Experimental results

formula & method & band gap [eV] \\
\hline
Si (low temperature) & experiment & 1.17 \\
Ga0.51In0.49P (direct, 298 K) & experiment & 1.86 \\
SiC (F-43m, 3C, 298 K) & experiment & 2.39 \\
GaN (298 K) & experiment & 3.24 \\
Cs2MgGe3Se8 (orthorhombic) & experiment & 2.04 \\
CdTe (direct, approximate value) & experiment & 1.6 \\
ZnTe (F-43m, zincblende, 300 K) & experiment & 2.27 \\
Bi12SiO20 (powder, phase in a mixed-phase bismuth silicate powder) & experiment & 2.81 \\
TlBr (298 K) & experiment & 2.68 \\
Ga0.51In0.49P (298 K) & experiment & 1.9 \\
CdSe (P63mc, wurtzite, direct) & experiment & 1.83 \\
CuBr (cubic (Td), direct) & experiment & 3.08 \\